formula & method & refractive index \\
\hline
PbFe2(AsO4)2(OH)2 (at 589 nm, carminite, natural mineral, Mapimi, greatest principal value) & experiment & 2.08 \\
TlHSO4 (at 589 nm, β, least principal value) & experiment & 1.653 \\
GaP (typical value) & experiment & 3.31 \\
KAlSi3O8 (at 589 nm, orthoclase, yellow variety, greatest principal value) & experiment & 1.527 \\